{"formula": "Cr5Si3", "source": "lab-measured", "density [g/cm³]": 5.7}
{"formula": "Zn(HSeO3)2(H2O)4 (experimental density)", "source": "lab-measured", "density [g/cm³]": 2.7}
{"formula": "CaO (theoretical (pore-free) density)", "source": "lab-measured", "density [g/cm³]": 3.4}
{"formula": "Se (amorphous, red amorphous, 295 K)", "source": "lab-measured", "density [g/cm³]": 4.2}
{"formula": "Ca(ClO3)2(H2O)2 (298 K)", "source": "lab-measured", "density [g/cm³]": 2.7}
{"formula": "Ca(PO3)2 (tetragonal)", "source": "lab-measured", "density [g/cm³]": 2.8}
{"formula": "Ca1.44Mg0.84Fe0.69Mn0.03Al2Si3O12 (garnet, 298 K)", "source": "lab-measured", "density [g/cm³]": 3.7}
{"formula": "HoIO5(H2O)4 (P21/c)", "source": "lab-measured", "density [g/cm³]": 4}
{"formula": "Nb2N (β, hexagonal close-packed)", "source": "lab-measured", "density [g/cm³]": 8.3}
{"formula": "Sb (298 K)", "source": "lab-measured", "density [g/cm³]": 6.6}
{"formula": "Tb", "source": "lab-measured", "density [g/cm³]": 8.2}
{"formula": "Gd3Ga5O12 (Cr-doped scintillator)", "source": "lab-measured", "density [g/cm³]": 7.1}
{"formula": "RhO2 (tetragonal, 298 K)", "source": "lab-measured", "density [g/cm³]": 7.2}
{"formula": "CaLiAl2(AlBeSi2)O10(OH)2 (bityite)", "source": "lab-measured", "density [g/cm³]": 3}
{"formula": "KMgF3 (perovskite)", "source": "lab-measured", "density [g/cm³]": 3.1}
{"formula": "Ta (bcc, 293 K)", "source": "lab-measured", "density [g/cm³]": 17}